Reported measurements

Sn (366 K) | measured | thermal conductivity 64 W/(m K)
W (1673 K) | measured | thermal conductivity 108 W/(m K)
SiO2 (quartz, typical rounded value) | measured | thermal conductivity 9 W/(m K)
HfB2 (ceramic, corrected to full density, approximate, reaction SPS, 303 to 323 K) | measured | thermal conductivity 114 W/(m K)
Sn (I41/amd, β, 103 K) | measured | thermal conductivity 81 W/(m K)
KCl (artificial crystal, 345 K) | measured | thermal conductivity 6.4 W/(m K)
ZrB2 (typical value, 873.2 K) | measured | thermal conductivity 66 W/(m K)
Sn (β, 293.15 K) | measured | thermal conductivity 62 W/(m K)